By experiment, one obtains for H3PO4 (P21/c, monoclinic, 298 K) a density of 2 g/cm³. Measurements on (NH4)2PtBr6 (298 K) yield a density of 4.3 g/cm³. Measurements on Zn0.73Mg0.16Mn0.08Fe0.99(SO4)2.04(OH)0.82(H2O)7 (P21/c, zincobotryogen, natural crystal, microprobe composition) yield a density of 2.2 g/cm³. Measurements on PuSn3 (Pm-3m, AuCu3 type) yield a density of 10 g/cm³. By experiment, one obtains for Ti0.7V0.3C0.5 (fcc) a density of 4.6 g/cm³. By experiment, one obtains for AgI (F-43m, miersite, calculated from X-ray cell) a density of 5.7 g/cm³. Measurements on LaH3 yield a density of 5.3 g/cm³. Measurements on N3P3Cl2Br4 (Pnma, directly measured density) yield a density of 2.8 g/cm³.